As measured, VO2 (P21/c, M1 (monoclinic MoO2 type), shortest of six V-O distances, for V-O) is found to have a bond length of 1.8 Å.
Al0.015V0.985O2 (T (triclinic), average, V(2) site, for V-O, 298 K) was studied experimentally, and its bond length equals 1.9 Å.
As measured, Er (P63/mmc, hcp, for Er-Er) is found to have a bond length of 3.5 Å.
UAl8Fe4 (I4/mmm, ThMn12 type, for Fe-Fe, along c) was studied experimentally, and its bond length equals 2.5 Å.
As measured, In2S3 (β, mean metal-anion distance, for In-S) is found to have a bond length of 2.6 Å.
As measured, TcP4 (Pbca, average, P atoms with two P neighbours, for P-P) is found to have a bond length of 2.2 Å.
Te5O4F22 (I41/a, mean, central octahedron, for Te-F) was studied experimentally, and its bond length equals 1.9 Å.
As measured, ReO3 (mean cation-oxygen distance, for Re-O) is found to have a bond length of 1.9 Å.
MnO2 (rutile type, the other two bonds of the octahedron, for Mn-O) was studied experimentally, and its bond length equals 1.9 Å.
ZnS (P63mc, wurtzite, three longer bonds, for Zn-S) was studied experimentally, and its bond length equals 2.4 Å.
As measured, MgAs4 (P41212, shortest As-As distance, for As-As) is found to have a bond length of 2.4 Å.
As measured, Zn3CdS(BO2)6 (powder, boralite (sodalite type), for Zn-S) is found to have a bond length of 2.2 Å.